Laboratory data

Q: What monoclinic angle β has been measured for B5H11 (monoclinic)?
A: 94 °.

Task: give the experimental result for Al(UO2)2(PO4)2(OH)(H2O)8 (threadgoldite).
Answer: monoclinic angle β 111 °

Q: What monoclinic angle β has been measured for Hf(HPO4)2(H2O) (powder, α, P21/n setting)?
A: 102 °.

Task: give the experimental result for S4N3HgCl3.
Answer: monoclinic angle β 109 °

Task: give the experimental result for CaSO4(H2O)0.5 (bassanite, monoclinic I-centred).
Answer: monoclinic angle β 90 °

Q: What monoclinic angle β has been measured for Al4(OH)10(SO4)(H2O)4 (felsöbányaite)?
A: 104 °.

Q: What monoclinic angle β has been measured for Ag2SiS3 (monoclinic)?
A: 119 °.

Task: give the experimental result for Mg5Si8O20(OH)2(H2O)8 (powder, palygorskite, monoclinic C2/m polytype).
Answer: monoclinic angle β 105 °

Q: What monoclinic angle β has been measured for Ca2B14O20(OH)6(H2O)5 (ginorite)?
A: 101 °.

Q: What monoclinic angle β has been measured for Ga2Se3 (monoclinic, ordered vacancies)?
A: 109 °.

Task: give the experimental result for Cu2FeGeTe4 (monoclinic).
Answer: monoclinic angle β 89 °

Task: give the experimental result for Sn2P2Se6 (monoclinic).
Answer: monoclinic angle β 125 °

Q: What monoclinic angle β has been measured for NaInP2O7 (NaFeP2O7 (II) type)?
A: 112 °.

Task: give the experimental result for TlYbSe2 (monoclinic).
Answer: monoclinic angle β 110 °

Task: give the experimental result for CsBiGeS4 (monoclinic, 153 K).
Answer: monoclinic angle β 110 °

Q: What monoclinic angle β has been measured for LaPO4 (monazite)?
A: 103 °.

Q: What monoclinic angle β has been measured for Pb5Bi6Se14 (powder, monoclinic)?
A: 97 °.

Task: give the experimental result for Na3NbO4 (monoclinic).
Answer: monoclinic angle β 109 °

Q: What monoclinic angle β has been measured for AgVO3 (β)?
A: 104 °.

Task: give the experimental result for Mg2Al4O6SiO4 (sapphirine).
Answer: monoclinic angle β 110 °

Q: What monoclinic angle β has been measured for Gd3Fe28.246Mo0.754 (Nd3(Fe,Ti)29 type)?
A: 97 °.

Q: What monoclinic angle β has been measured for PbMnO2(OH) (quenselite, P2/a setting)?
A: 93 °.

Task: give the experimental result for B2S3 (monoclinic).
Answer: monoclinic angle β 96 °

Q: What monoclinic angle β has been measured for WO3 (α, monoclinic, 133 K)?
A: 92 °.

Q: What monoclinic angle β has been measured for K4(UO2)(CO3)3?
A: 95 °.

Task: give the experimental result for (La0.19Sm0.21Dy0.21Er0.20Gd0.19)2O3 (polycrystal, B-type monoclinic, 2230 K).
Answer: monoclinic angle β 101 °

Q: What monoclinic angle β has been measured for K2Ca5(SO4)6(H2O) (goergeyite)?
A: 113 °.

Q: What monoclinic angle β has been measured for Ni3Se4 (wilkmanite)?
A: 91 °.

Q: What monoclinic angle β has been measured for Zn3(PO4)2(H2O)?
A: 95 °.

Task: give the experimental result for Ca2.85Mg0.06Fe0.03Al0.05Si0.92S0.04O5 (powder, M1 monoclinic, supercell, Z = 18).
Answer: monoclinic angle β 116 °

Task: give the experimental result for NiRh2Se4 (Cr3S4 type, 298 K).
Answer: monoclinic angle β 92 °

Task: give the experimental result for Th(NO3)4(HNO3)2(H2O)3 (monoclinic).
Answer: monoclinic angle β 88 °